Reported measurements

| formula | ferroelectric Curie temperature [°C], measured |
|---|---|
| KNbO3 | 436 |
| Ba2NaNb5O15 | 576 |
| Pb(Mg0.3Nb0.6Ti0.1)O3 (ceramic, relaxor) | 40 |
| Bi0.37135Pb0.625475Sc0.365Ti0.62865Zn0.00635O3 (ceramic, perovskite) | 428 |
| Bi0.36Pb0.576Ba0.0188Sr0.0452Sc0.36Ti0.64O3 (ceramic) | 338 |
| BaTiO3 (perovskite, approximate; cubic to tetragonal) | 130 |
| SrBi4Ti4O15 (Aurivillius, approximate) | 530 |
| Bi0.5Na0.35K0.15TiO3 (ceramic) | 365 |
| Pb(Ti0.46Zr0.54)O3 (ceramic, rhombohedral perovskite) | 370 |
| Pb3CdNb2O9 (perovskite, relaxor, permittivity maximum) | 0 |
| LiTaO3 | 655 |
| BaTiO3 (perovskite, cubic to tetragonal, on cooling) | 130 |
| BaZr0.08Ti0.92O3 | 102 |
| BaLi0.6Al1.4F1.2O2.8 (hexagonal) | 153 |
| BaTiO3 (ceramic, doped with 0.1 wt% Yb2O3) | 127 |
| (BiFeO3)0.71(BaTiO3)0.29 (ceramic, with 1.5% MnO2 added) | 492 |
| BiFeO3 (R3c, ceramic, rhombohedral perovskite) | 825 |
| PbTiO3 (tetragonal, approximate, tetragonal to cubic) | 500 |
| KNbO3 (perovskite, cubic to tetragonal, on cooling) | 435 |
| PbNb2O6 (orthorhombic ferroelectric) | 570 |
| Pb0.975Sr0.02K0.005(Zr0.53Ti0.47)0.985Nb0.015O3 (ceramic) | 348 |
| KNbO3 (perovskite, transition to cubic phase) | 435 |
| CsTiOAsO4 | 671 |
| BaTiO3 (cubic paraelectric to tetragonal ferroelectric) | 120 |
| LiTaO3 (R3c, stoichiometric) | 680 |
| Pb0.5NbO3 (close to tetragonal tungsten bronze) | 570 |
| Ba0.85Ca0.15Ti0.9Zr0.1O3 (ceramic, approximate) | 82 |
| BaTiO3 (perovskite, approximate, tetragonal to cubic transition) | 130 |
| BaTi0.85Zr0.15O3 (ceramic, permittivity maximum, diffuse transition, sintered at 1500 C) | 70 |
| Bi4Ti3O12 (ceramic, W-doped) | 637 |
| BaTiO3 (ceramic, approximate; loss of piezoelectric activity) | 125 |
| Pb5W3O9F10 | 512 |